composition	cohesive energy (experimental) [kJ/mol]
AgF	571
Ni (fcc, standard enthalpy of atomization at 298 K, 298 K)	429
Ag (standard sublimation enthalpy, 298 K)	285
Po (enthalpy of atomization)	142
Si (enthalpy of sublimation at 25 C, 298 K)	450
Nd (atomization enthalpy at 298 K, 298 K)	328
SiO2 (P42/mnm, stishovite, enthalpy of atomisation from thermochemical data, 298 K)	1810
C (enthalpy of atomization at 25 C, 298 K)	716
Mn (heat of sublimation at 25 C, 298 K)	291
Tl (enthalpy of atomization at 25 C, 298 K)	182
Cd (heat of atomisation)	112
Pd (bulk heat of sublimation)	377
LaSe (extrapolated to 0 K from high temperature, 0 K)	1060
Fe (standard enthalpy of atomization at 298 K, 298 K)	417
LiF (atomization energy of the solid, per formula unit)	852
W (enthalpy of atomization at 298 K, 298 K)	850
Mg (enthalpy of atomization at room temperature, 298 K)	146
Ag (standard enthalpy of atomization at 25 C, most stable form, 298 K)	289
Be (heat of atomization at 25 C, 298 K)	326
Ti (heat of atomization at 25 C, 298 K)	469
CaCl2 (standard enthalpy of atomisation, 298 K)	1220
Si (standard enthalpy of vaporization to monatomic gas at 298 K, 298 K)	450
SiO2 (298 K)	1860
Rh (enthalpy of formation of monatomic gas at 298 K, 298 K)	556
Al (atomisation enthalpy at 298 K, 298 K)	326
Cs (standard atomisation enthalpy)	76
Y (atomisation enthalpy at 25 C, 298 K)	425
U (standard enthalpy of atomisation from the element's standard state, not 0 K energy)	535
Ta (sublimation enthalpy at 298 K, 298 K)	782
Al (enthalpy of atomisation)	326
Bi (heat of sublimation at 25 C, 298 K)	207
B (heat of sublimation at 0 K, 0 K)	551